composition, source, static permittivity
"CaMg(CO3)2 (dolomite, at 100 MHz, along c, 298 K)", lab-measured, 6.8
"Ba4Sm9.333Ti17.1Sn0.9O54 (ceramic, microwave frequency)", lab-measured, 76
"Se (amorphous, approximate value)", lab-measured, 6
"SrLa4Ti4O15 (ceramic, at microwave frequencies)", lab-measured, 44
"LiNbO3 (trigonal, along a, 298 K)", lab-measured, 84
"DyFeO3 (orthoferrite, at 510 GHz, along b, 300 K)", lab-measured, 24
"Ba4.2(Sm0.9La0.1)9.2Ti18O54 (ceramic, at 3.5 GHz)", lab-measured, 84
"Ca3ZnNb2O9 (ceramic, at microwave frequency)", lab-measured, 35